Experiment gives Na8Si46 (Pm-3n, type I clathrate, 298 K) a linear thermal expansion coefficient of 20 10⁻⁶/K.
Experiments find that Ti (polycrystal, commercially pure 99.5 wt%, annealed, 294 to 373 K) has a linear thermal expansion coefficient of 8.7 10⁻⁶/K.
Experiments find that SiO2 (birefringent crystal, not fused silica, in the basal plane) has a linear thermal expansion coefficient of 13.9 10⁻⁶/K.
Experiment gives Al2O3 (ceramic, 99.5% Al2O3 ceramic, 472 to 772 K) a linear thermal expansion coefficient of 7.92 10⁻⁶/K.